According to lab measurements, CdF2 (Fm-3m, fluorite, Hill average of single-crystal constants, 295 K) has a Poisson's ratio of 0.36.

According to lab measurements, Pb (-S12/S11, from single-crystal elastic constants, along [100], 298 K) has a Poisson's ratio of 0.46.

In the laboratory, Be (I-70A commercial grade) shows a Poisson's ratio of 0.08.

In the laboratory, SrO (Hill average of single-crystal elastic constants, 240 K) shows a Poisson's ratio of 0.21.

According to lab measurements, Cu (297 K) has a Poisson's ratio of 0.3501.

According to lab measurements, Al2O3 (ceramic, 99.5% Al2O3) has a Poisson's ratio of 0.27.

According to lab measurements, ZrNiSn (polycrystal, half-Heusler, PECS sintered) has a Poisson's ratio of 0.262.

According to lab measurements, W (1073 K) has a Poisson's ratio of 0.29592.

In the laboratory, Pt0.826Rh0.174 (10 wt% Rh, 1373 K) shows a Poisson's ratio of 0.385.

In the laboratory, Ca (Fm-3m, α (Cu type, fcc), 348 K) shows a Poisson's ratio of 0.31.

In the laboratory, CaF2 shows a Poisson's ratio of 0.29.

According to lab measurements, Si3N4 (ceramic, sintered with additives) has a Poisson's ratio of 0.24.